In the laboratory, Ba2NaNb5O15 (orthorhombic 2mm) shows a piezoelectric coefficient d24 of 52 pC/N.
According to lab measurements, LiGaO2 (orthorhombic) has a piezoelectric coefficient d24 of -6 pC/N.
In the laboratory, LiGaO2 shows a piezoelectric coefficient d24 of -6 pC/N.